Reported measurements

compound	Néel temperature (measured) [K]
TbRhGe (Pnma, TiNiSi type)	15
CeB6	2.35